Values from experiment

Nd (hc stacking, to c (cubic close-packed)) by measurement -> transition pressure 5 GPa